Experimental results

- Lu4Ru7Ge6 (Im-3m, U4Re7Si6 type): unit cell (experimental) a = 8.256 Å
- NdCrO3 (polycrystal, orthorhombic perovskite): unit cell (experimental) a = 5.482 Å, b = 7.689 Å, c = 5.418 Å
- NbC0.84 (fcc): unit cell (experimental) a = 4.432 Å
- LuOs2 (P63/mmc, C14): unit cell (experimental) a = 5.254 Å, c = 8.661 Å
- CdSbS2Cl (orthorhombic): unit cell (experimental) a = 9.585 Å, b = 3.991 Å, c = 12.443 Å
- Ag7TaS6 (F-43m, argyrodite-type, phase I (cubic), 298 K): unit cell (experimental) a = 10.5 Å
- AlP (cubic): unit cell (experimental) a = 5.451 Å
- PrMnO3 (orthorhombic perovskite): unit cell (experimental) a = 5.454 Å, b = 5.809 Å